CaBi4Ti4O15 (film, 1 um polar-axis-oriented film on Pt foil, crystallised in oxygen flow, effective value, along a) | experimental | piezoelectric coefficient d33 260 pC/N
Bi0.45Pb0.55Sc0.225Fe0.225Ti0.55O3 (film, perovskite, effective value, sol-gel film on platinized Si substrate) | experimental | piezoelectric coefficient d33 50 pC/N
LiH3(SeO3)2 | experimental | piezoelectric coefficient d33 20 pC/N
BaTiO3 (ceramic, 298 K) | experimental | piezoelectric coefficient d33 190 pC/N
Bi0.5(Na0.7K0.2Li0.1)0.5TiO3 (film, perovskite, effective d33 of substrate-clamped film, single grain, maximum under 34 MV/m dc bias, 298 K) | experimental | piezoelectric coefficient d33 64 pC/N
PbMg0.2333Nb0.4667Ti0.3O3 | experimental | piezoelectric coefficient d33 1500 pC/N
(Pb(Mg0.3333Nb0.6667)O3)0.68(PbTiO3)0.32 (ceramic, <001> textured ceramic, templated grain growth, approximate value, along [001]) | experimental | piezoelectric coefficient d33 1200 pC/N
Pb0.9Sn0.1Ti0.95Mn0.05O3 (ceramic, tetragonal perovskite, nominal composition, >95% dense) | experimental | piezoelectric coefficient d33 27 pC/N
Sc0.43Al0.57N (film, dual-target co-sputtered) | experimental | piezoelectric coefficient d33 28 pC/N
Bi4Ti2.9Nb0.05Ta0.05O12 (ceramic, 298 K) | experimental | piezoelectric coefficient d33 39 pC/N
Ba0.94Ca0.06Ti0.9Sn0.1O3 (ceramic, rhombohedral-orthorhombic-tetragonal phase boundary, 298 K) | experimental | piezoelectric coefficient d33 600 pC/N
K0.8Na0.2NbO3 (poled along pseudocubic [011], along [011]) | experimental | piezoelectric coefficient d33 56 pC/N
Pb(Mg0.23Nb0.46Ti0.31)O3 (optimised crystal cut, approximate value) | experimental | piezoelectric coefficient d33 2000 pC/N
ZnO (hexagonal (6mm)) | experimental | piezoelectric coefficient d33 12 pC/N
LiNbO3 (corundum, 298 K) | experimental | piezoelectric coefficient d33 6 pC/N
(K0.5Na0.5NbO3)0.94(BaZr0.05Ti0.95O3)0.06 | experimental | piezoelectric coefficient d33 234 pC/N
Ba0.936Ca0.064Ti0.904Sn0.096O3 (ceramic, rhombohedral-orthorhombic-tetragonal phase boundary, 298 K) | experimental | piezoelectric coefficient d33 570 pC/N
BaTiO3 (298 K) | experimental | piezoelectric coefficient d33 83 pC/N
Bi3.25La0.75Ti2.97V0.03O12 (ceramic, Aurivillius, textured 83%, RTGG) | experimental | piezoelectric coefficient d33 33 pC/N
Sr2Bi3.9Gd0.1Ti5O18 (ceramic, Aurivillius) | experimental | piezoelectric coefficient d33 22 pC/N
Ba0.946Ca0.054Ti0.9098Sn0.0902O3 (ceramic, rhombohedral-orthorhombic-tetragonal phase boundary, 298 K) | experimental | piezoelectric coefficient d33 700 pC/N
K0.474Na0.474Li0.052Nb0.948Sb0.052O3 (ceramic, sintered 1100 C 2 h) | experimental | piezoelectric coefficient d33 265 pC/N
Bi4Ti3O12 (ceramic, bismuth layer (Aurivillius), 298 K) | experimental | piezoelectric coefficient d33 18 pC/N
SrBi2Ta2O9 (ceramic, poled ceramic) | experimental | piezoelectric coefficient d33 13 pC/N
BaTiO3 (mono-domain, from lattice distortion under field, uncertainty ±54) | experimental | piezoelectric coefficient d33 149 pC/N
Ba0.9Ca0.1Ti0.98Zr0.02O3 (ceramic, O-T phase boundary) | experimental | piezoelectric coefficient d33 375 pC/N
Pb0.99Mo0.01Zr0.52Ti0.47O3 (ceramic, sintered in oxygen, poled at 4 MV/m) | experimental | piezoelectric coefficient d33 138 pC/N
ZnO (P63mc, wurtzite) | experimental | piezoelectric coefficient d33 12 pC/N
BaTiO3 (ceramic, tetragonal perovskite, poled) | experimental | piezoelectric coefficient d33 191 pC/N
Ba0.85Ca0.15Ti0.9Zr0.1O3 (ceramic, calcined at 1300 C, sintered at 1540 C) | experimental | piezoelectric coefficient d33 650 pC/N
Bi2.75Nd0.25Ti1.5W0.5O9 (ceramic, orthorhombic Aurivillius m=2, poled at 35 kV/cm) | experimental | piezoelectric coefficient d33 10 pC/N
BaTiO3 (tetragonal, 298 K) | experimental | piezoelectric coefficient d33 86 pC/N